Values from experiment

[lab-measured] CuSiF6(H2O)4: density = 2.6 g/cm³
[lab-measured] PbFe2(AsO4)2(OH)2 (carminite, natural mineral, Western Australia): density = 5.2 g/cm³
[lab-measured] TiSi (Pnma, orthorhombic): density = 4.2 g/cm³
[lab-measured] Tl2CO3: density = 7.2 g/cm³
[lab-measured] Ce (Im-3m, δ, bcc, 1030 K): density = 6.7 g/cm³
[lab-measured] P (white, given as specific gravity): density = 1.8 g/cm³
[lab-measured] Ru (hcp, 300 K): density = 12 g/cm³
[lab-measured] Th(NO3)4(H2O)5: density = 2.8 g/cm³
[lab-measured] RhI3: density = 6.4 g/cm³
[lab-measured] NaB15 (Imma): density = 2.4 g/cm³
[lab-measured] RbCuZnS2 (tetragonal): density = 4.3 g/cm³
[lab-measured] ThS2 (theoretical density): density = 7.4 g/cm³
[lab-measured] Tl2SnSe3 (orthorhombic, calculated from lattice parameters): density = 7.2 g/cm³
[lab-measured] Cu (specific gravity): density = 8.8 g/cm³
[lab-measured] Al0.3Ti1.4V0.2Zr1.3NbTa0.8 (bcc): density = 7.7 g/cm³
[lab-measured] LiBO2 (298 K): density = 2.2 g/cm³